Reported measurements

compound, source, diffusion coefficient [cm²/s]
"Si (for Ni, 1273 K)", experimental, 2.76e-05